Measured properties

| formula | Knoop hardness [kgf/mm²], experimental |
|---|---|
| SiC (green SiC, 100 g load) | 2745 |
| Si (773 K) | 500 |
| NaCl (200 g load) | 15.2 |
| MgO (ceramic) | 800 |